Values from experiment

Measurements on As2Se3 (amorphous, range extends above glass softening temperature, for Au, 423 to 483 K) yield an activation energy of diffusion of 1.15 eV.
By experiment, one obtains for Cu (for H) an activation energy of diffusion of 0.4068 eV.
Measurements on GaP (for Cr, 1173 to 1403 K) yield an activation energy of diffusion of 1.2 eV.
Measurements on PbS (Pb excess 1e18 per cm3, for S, 773 to 1023 K) yield an activation energy of diffusion of 1.38 eV.
Measurements on MoSi2 (for Si, in the basal plane) yield an activation energy of diffusion of 1.93 eV.
By experiment, one obtains for Ni (dilute solution, for C, 1073 to 1123 K) an activation energy of diffusion of 1.5 eV.
Measurements on GaAs (for Mn, 700 to 1250 K) yield an activation energy of diffusion of 2.49 eV.
By experiment, one obtains for CdSe (self-diffusion, Cd-saturated, for Cd, 823 to 1151 K) an activation energy of diffusion of 1.68 eV.